In (face-centred tetragonal, 293 K) | experimental | density 7.3 g/cm³
Ir (initial density of shock-compression samples) | experimental | density 22 g/cm³
CaBe3(PO4)2(OH)2(H2O)4 (Cc, weinebenite, X-ray density) | experimental | density 2.2 g/cm³
UB2 (hexagonal) | experimental | density 13 g/cm³
Y3Al5O12 (Ia-3d, garnet, 100 K) | experimental | density 4.6 g/cm³
Zn1.2Ti0.16Zr0.04Fe1.6O4 (α) | experimental | density 5.1 g/cm³
B4C | experimental | density 2.5 g/cm³
Ba3AlSb3 (orthorhombic, X-ray density) | experimental | density 5 g/cm³
Np (Im-3m, γ, bcc, 873 K) | experimental | density 18 g/cm³
Ir | experimental | density 23 g/cm³
CaWO4 (I41/a, scheelite, specific gravity) | experimental | density 6.1 g/cm³
Na5Ti2(Si2O7)(PO4)O2 (P1, lomonosovite) | experimental | density 3.1 g/cm³
PbCO3 (Pnma, cerussite) | experimental | density 6.5 g/cm³
Bi2Te3 | experimental | density 7.7 g/cm³
Mg3Si2O5(OH)4 (Cm, lizardite) | experimental | density 2.7 g/cm³
(NH4)2SnBr6 | experimental | density 3.5 g/cm³